Laboratory data

By experiment, one obtains for CdF2 (Fm-3m, fluorite, calorimetric) a Debye temperature of 328 K.

Measurements on SnF2 (monoclinic, from Hill average velocities, elastic, 293 K) yield a Debye temperature of 198 K.

Measurements on LaNiAl (calorimetric) yield a Debye temperature of 228 K.

By experiment, one obtains for CrCl3 (Debye fit near T = 0.3 theta, calorimetric) a Debye temperature of 100 K.

By experiment, one obtains for Fe (polycrystal, coarse-grained) a Debye temperature of 467 K.

By experiment, one obtains for Al2O3 (R-3c, corundum, from room-temperature elastic data, elastic, 298 K) a Debye temperature of 1030 K.

By experiment, one obtains for Ce (calorimetric, 298 K) a Debye temperature of 138 K.

By experiment, one obtains for BeO (hexagonal) a Debye temperature of 1260 K.